Laboratory data

Ag8SnSe6 (saturated with bromine, extrapolated from 210-250 C, 298 K) by measurement -> formation enthalpy -336.2 kJ/mol
TiO2 (rutile, 298.15 K) by measurement -> formation enthalpy -945 kJ/mol
Pd4S (298 K) by measurement -> formation enthalpy -67 kJ/mol
KH (298 K) by measurement -> formation enthalpy -57.8 kJ/mol
Tl2CO3 (298 K) by measurement -> formation enthalpy -700 kJ/mol
HgO (red, orthorhombic) by measurement -> formation enthalpy -91 kJ/mol
HgS (cinnabar (red), 298.15 K) by measurement -> formation enthalpy -54 kJ/mol
NiSi (298 K) by measurement -> formation enthalpy -86.1 kJ/mol
LiBr (cubic, 298 K) by measurement -> formation enthalpy -351 kJ/mol
Zn3P2 (tetragonal, 298 K) by measurement -> formation enthalpy -159 kJ/mol
UO2F2 (298 K) by measurement -> formation enthalpy -1654.8 kJ/mol
K2PtBr4 (298 K) by measurement -> formation enthalpy -920.5 kJ/mol
MgSiO3 (akimotoite, 298 K) by measurement -> formation enthalpy -1509 kJ/mol
Na2Te (cubic, 298 K) by measurement -> formation enthalpy -334.7 kJ/mol
KH2PO4 (298 K) by measurement -> formation enthalpy -1568 kJ/mol
GaSb (F-43m, zincblende, 298 K) by measurement -> formation enthalpy -44 kJ/mol